Values from experiment

According to lab measurements, BaThO3 (perovskite, pseudocubic cell, 1 formula unit) has a unit cell of a = 4.48 Å.

In the laboratory, MoOCl2 (monoclinic) shows a unit cell of a = 12.77 Å, b = 3.76 Å, c = 6.54 Å.

In the laboratory, (NH4)2CdNi(NO2)6 shows a unit cell of a = 10.41 Å.

According to lab measurements, BaPt0.1Ti0.9O3 (P63/mmc, hexagonal BaTiO3 type) has a unit cell of a = 5.74 Å, c = 14.1 Å.

According to lab measurements, ThRu2 (Fd-3m, MgCu2 type) has a unit cell of a = 7.649 Å.

According to lab measurements, Cs3P7 (P41, tetragonal) has a unit cell of a = 9.046 Å, c = 16.714 Å.

In the laboratory, Y3Fe5O12 shows a unit cell of a = 12.376 Å.

In the laboratory, LaAlO3 (pseudocubic cell) shows a unit cell of a = 3.79 Å.

According to lab measurements, Na0.33V2O5 (β) has a unit cell of a = 10.039 Å, b = 3.605 Å, c = 15.335 Å.

In the laboratory, Na0.67NbS2 (powder, ζ, alkali content x approximately 2/3) shows a unit cell of a = 3.363 Å, c = 14.525 Å.

According to lab measurements, CuLaS2 (monoclinic, unique axis c) has a unit cell of a = 6.5 Å.

In the laboratory, Nb0.9V0.1 shows a unit cell of a = 3.3 Å.

In the laboratory, La0.22Gd0.02Co4Sb12 (Im-3, polycrystal, skutterudite) shows a unit cell of a = 9.073 Å.

In the laboratory, PbGa6Te10 (cubic) shows a unit cell of a = 10.23 Å.

According to lab measurements, (H3O)Zr2(PO4)3 (rhombohedral) has a unit cell of a = 8.76 Å, c = 23.774 Å.

According to lab measurements, MgAl2O4 (spinel) has a unit cell of a = 8.059 Å.

According to lab measurements, Ba3Zn0.7Co0.3NbTaO9 (ceramic, perovskite) has a unit cell of a = 5.782 Å, c = 7.087 Å.

According to lab measurements, Li2AuGe (fcc, 16 atoms per cell) has a unit cell of a = 6.17 Å.

According to lab measurements, Pb3Sc2WO9 (powder, pyrochlore) has a unit cell of a = 10.659 Å.

In the laboratory, La (P63/mmc, dhcp) shows a unit cell of a = 3.773 Å, c = 12.081 Å.

According to lab measurements, EuCrO3 (perovskite type) has a unit cell of a = 3.803 Å.

According to lab measurements, Cu50Mn25Al17Ga8 (Fm-3m, polycrystal, Heusler (Cu2MnAl type), melt-spun ribbon) has a unit cell of a = 5.986 Å.

In the laboratory, RbSc(SO4)2 (P321, hexagonal) shows a unit cell of a = 5.028 Å.

In the laboratory, NaAl11O17 (β-Al2O3 type) shows a unit cell of a = 5.615 Å, c = 22.584 Å.